Values from experiment

- FeOOH (goethite, with parasitic ferromagnetism): magnetic order (measured) antiferromagnetic